Measurements on Zr (3p3/2, for Zr) yield a core-level binding energy of 329.8 eV.